{"formula": "Ce2O3 (effective work function, 1700 K)", "source": "experimental", "work function [eV]": 3.21}
{"formula": "Ba3Lu4O9 (thermionic, 1300 K)", "source": "experimental", "work function [eV]": 2.36}
{"formula": "GaSb ((110) face, p-type)", "source": "experimental", "work function [eV]": 4.76}
{"formula": "Y2O3 (apparent, from Richardson plot, 1300 to 1600 K)", "source": "experimental", "work function [eV]": 4.14}
{"formula": "Si ((111) face, n-type, 1 ohm cm, 7x7 reconstructed, bands flattened by surface photovoltage under He I irradiation, 60 K)", "source": "experimental", "work function [eV]": 4.65}
{"formula": "LaB6 (ceramic, sintered, Richardson constant 40 A/cm2K2)", "source": "experimental", "work function [eV]": 2.4}
{"formula": "C", "source": "experimental", "work function [eV]": 4.4}
{"formula": "Os (polycrystal, Richardson plot value, fitted with A)", "source": "experimental", "work function [eV]": 5.93}
{"formula": "Au ((111) face)", "source": "experimental", "work function [eV]": 5.31}
{"formula": "Ca12Al14O33 (electron-doped electride (C12A7:e-))", "source": "experimental", "work function [eV]": 2.4}
{"formula": "Fe", "source": "experimental", "work function [eV]": 4.25}
{"formula": "TiB2 (probably effective work function)", "source": "experimental", "work function [eV]": 3.95}
{"formula": "Ga (polycrystal or average over low-index faces)", "source": "experimental", "work function [eV]": 4.2}
{"formula": "CdTe (approximate value, p-type solar absorber)", "source": "experimental", "work function [eV]": 5.7}
{"formula": "Ce (value at 0 K)", "source": "experimental", "work function [eV]": 2.8}
{"formula": "Si (diamond)", "source": "experimental", "work function [eV]": 4.7}
{"formula": "CeB6 ((100) face, effective work function, zero-field, activated above 1800 K, 1600 K)", "source": "experimental", "work function [eV]": 2.62}
{"formula": "SiO2 (Richardson constant A = 5.0 A/cm2/K2)", "source": "experimental", "work function [eV]": 4.58}
{"formula": "Cd (P63/mmc, hcp (A3))", "source": "experimental", "work function [eV]": 3.92}
{"formula": "C (monolayer, graphene, pristine, undoped)", "source": "experimental", "work function [eV]": 4.5}
{"formula": "C (Richardson plot value, 1300 to 2200 K)", "source": "experimental", "work function [eV]": 4.38}
{"formula": "TaC (in vacuum, approximate)", "source": "experimental", "work function [eV]": 3.7}
{"formula": "GaAs ((111) face, 300 K)", "source": "experimental", "work function [eV]": 4.34}
{"formula": "ZnO (film, Al-doped, degenerate transparent conductor (AZO))", "source": "experimental", "work function [eV]": 4.1}
{"formula": "Fe (polycrystal, α, Richardson plot value, fitted with A)", "source": "experimental", "work function [eV]": 4.5}
{"formula": "ThB6 (Richardson work function)", "source": "experimental", "work function [eV]": 2.92}
{"formula": "Bi (relatively uncertain value)", "source": "experimental", "work function [eV]": 4.22}
{"formula": "Mo ((112) face)", "source": "experimental", "work function [eV]": 4.4}
{"formula": "Co (film, evaporated in ultra-high vacuum)", "source": "experimental", "work function [eV]": 4.97}
{"formula": "Ag (Fm-3m, polycrystal, fcc)", "source": "experimental", "work function [eV]": 4}
{"formula": "W (thermionic filament)", "source": "experimental", "work function [eV]": 4.5}
{"formula": "Pr2O3 (apparent, from Richardson plot)", "source": "experimental", "work function [eV]": 1.9}